{"formula": "Nb21S8", "source": "experimental", "superconducting temperature [K]": 4.1}
{"formula": "La1.7Pr0.1Sr0.2CuO4 (onset, oxygen content 4-y)", "source": "experimental", "superconducting temperature [K]": 36}
{"formula": "MoRe", "source": "experimental", "superconducting temperature [K]": 11.5}
{"formula": "Nb (Im-3m, bcc)", "source": "experimental", "superconducting temperature [K]": 9.09}
{"formula": "Mo6S8 (R-3, Chevrel phase, rhombohedral)", "source": "experimental", "superconducting temperature [K]": 1.8}
{"formula": "HgBa2Ca2Cu3O8 (oxygen content 8+delta)", "source": "experimental", "superconducting temperature [K]": 134}
{"formula": "C (graphene, magic-angle twisted bilayer, twist about 1.05-1.16 degrees)", "source": "experimental", "superconducting temperature [K]": 1.7}
{"formula": "Hg (rhombohedral)", "source": "experimental", "superconducting temperature [K]": 4.12}
{"formula": "Nb3Sn (Pm-3n, A15, approximate value)", "source": "experimental", "superconducting temperature [K]": 18}
{"formula": "YBa2Cu4O8 (Cmmm, 124, highest reported)", "source": "experimental", "superconducting temperature [K]": 80}
{"formula": "HgBa2Ca2Cu3O8 (optimally doped with excess oxygen)", "source": "experimental", "superconducting temperature [K]": 124}
{"formula": "Bi2Sr2CaCu2O8 (overdoped)", "source": "experimental", "superconducting temperature [K]": 83}
{"formula": "HgBa2CaCu2O6 (Hg-1212, nominal formula)", "source": "experimental", "superconducting temperature [K]": 128}
{"formula": "In0.07Tl0.93", "source": "experimental", "superconducting temperature [K]": 2.77}
{"formula": "Hg4K", "source": "experimental", "superconducting temperature [K]": 3.27}
{"formula": "Ga (α)", "source": "experimental", "superconducting temperature [K]": 1.083}
{"formula": "Mo0.3Tc0.7 (P63/mmc, A3 (hcp))", "source": "experimental", "superconducting temperature [K]": 14.5}
{"formula": "FeTe0.5Se0.5 (bulk)", "source": "experimental", "superconducting temperature [K]": 14}
{"formula": "Bi2Sr2CuO6 (orthorhombic)", "source": "experimental", "superconducting temperature [K]": 6}
{"formula": "La0.99Yb0.01", "source": "experimental", "superconducting temperature [K]": 5.5}
{"formula": "Bi2Sr2CaCu2O8 (Bi-2212, onset, annealed in reducing conditions)", "source": "experimental", "superconducting temperature [K]": 86}
{"formula": "Ni0.33Zr0.67 (amorphous)", "source": "experimental", "superconducting temperature [K]": 2.68}
{"formula": "Cd (P63/mmc, A3)", "source": "experimental", "superconducting temperature [K]": 0.517}
{"formula": "GdBa2Cu3O7 (ceramic, orthorhombic YBa2Cu3O7-x type, oxygen content 7-x, x not stated; nominal composition)", "source": "experimental", "superconducting temperature [K]": 87}